Experimental results

When Nd2Ti2O7 (layered perovskite, along b, 298 K) is measured, the piezoelectric coefficient d22 is 6.5 pC/N. Researchers measured LiNbO3 (from thickness vibration mode, 298 K) and found that its piezoelectric coefficient d22 is 20.1 pC/N. When Ag3AsS3 (R3c, proustite) is measured, the piezoelectric coefficient d22 is 12.1 pC/N. When LiNbO3 (298 K) is measured, the piezoelectric coefficient d22 is 20.8 pC/N. When Ag3SbS3 (R3c, pyrargyrite) is measured, the piezoelectric coefficient d22 is 16.2 pC/N.